Reported measurements

composition, source, bond length [Å]
"FeSb2S4 (berthierite, shortest bond, first Sb site, for Sb-S)", lab-measured, 2.5
"Ru (P63/mmc, hcp, for Ru-Ru)", lab-measured, 2.7
"BaGa2Si2O8 (C2/c, feldspar (celsian-like), mean, possible Ga/Si disorder, for Ga-O)", lab-measured, 1.8
"RbFeF4 (α, mean of 6 neighbours, for Rb-F)", lab-measured, 2.8
"Li13Sn5 (P-3m1, shortest, for Li-Li)", lab-measured, 2.8
"YBa2Cu3O7 (Cu(2)-O(4), for Cu-O)", lab-measured, 2
"ZrBr4 (ZrCl4 type, shortest of the inequivalent bonds, for Zr-Br)", lab-measured, 2.5
"NaCa2Si3O8(OH) (pectolite, average over Ca-O polyhedra, refined structure, for Ca-O)", lab-measured, 2.4
"CaFe2(OH)(PO4)2 (Pbam, melonjosephite, mean distance, for Ca-O)", lab-measured, 2.5
"LaPt4Ge12 (Im-3, filled skutterudite, for La-Ge)", lab-measured, 3.3
"XeN(SO2F)2Sb3F16 (P21/c, for Xe-N)", lab-measured, 2
"K8Nb7P7O39 (P-1, shortest at K2 site, average structure of modulated phase, for K-O, 293 K)", lab-measured, 2.7
"Na (β, cI2, for Na-Na, 298 K)", lab-measured, 3.7
"KAlSiO4 (kalsilite, mean over SiO4 tetrahedron, for Si-O)", lab-measured, 1.6
"Ca2Fe(PO4)2(H2O)4 (anapaite, mean over PO4 tetrahedra, for P-O)", lab-measured, 1.5
"FeSb2 (Pnnm, marcasite, two of the six metal-anion distances, for Fe-Sb)", lab-measured, 2.6
"MgO (mean metal-oxygen distance in coordination shell, for Mg-O)", lab-measured, 2.1
"(NH4)2H6CeMo12O42(H2O)12 (R-3, for Ce-O)", lab-measured, 2.5
"MnO2 (Pnma, ramsdellite, average Mn-O distance, for Mn-O)", lab-measured, 1.9
"CdI2 (P-3m1, CdI2 type, for Cd-I)", lab-measured, 3
"KCrF3 (short bonds of Jahn-Teller distorted octahedron, for Cr-F)", lab-measured, 2
"NaHSO4(H2O) (matteuccite, S-OH bond to hydroxyl oxygen, for S-O)", lab-measured, 1.6
"Ca5Si2O7(CO3)2 (P21/c, tilleyite, shortest of several, Ca(4)-O(11), for Ca-O)", lab-measured, 2.3
"Kr (Fm-3m, fcc, for Kr-Kr, 82 K)", lab-measured, 4
"Nb3Cl8 (mean, edge-bridging inner Cl, for Nb-Cl)", lab-measured, 2.4
"K2MnF5(H2O) (mean terminal Mn-F; bridging bonds longer, for Mn-F)", lab-measured, 1.8
"CaWO4 (I41/a, scheelite, shorter of two Ca-O distances, for Ca-O)", lab-measured, 2.4
"La (A3, for La-La, 293 K)", lab-measured, 3.7
"VB2 (AlB2 type, for V-B)", lab-measured, 2.3
"Cs2Pt(CN)4(FHF)0.39 (I4/mcm, for Pt-Pt, 298 K)", lab-measured, 2.8
MoS2 (for Mo-S), lab-measured, 2.4
"FeF2 (P42/mnm, rutile, for Fe-F)", lab-measured, 2.1